Reported measurements

Measurements on Cu0.71Zn0.29 (polycrystal, annealed brass, nominal 70 Cu 30 Zn, 295 K) yield a resistivity of 6.6 μΩ cm. By experiment, one obtains for Cu0.228Pd0.772 (15 wt% Cu, 400 K) a resistivity of 39.35 μΩ cm.